BP (F-43m) by measurement -> density 2.971 g/cm³
MgC2 (tetragonal) by measurement -> density 2.07 g/cm³